The valence and conduction bands of ZnLa2Se4 are separated by approximately 1.86 eV. For Ce2Zn17, the forbidden gap is zero. ZnIn2Se4 is characterized by a forbidden gap of 1.82 eV. Zn3GaInS6 has a 3.26 eV forbidden gap.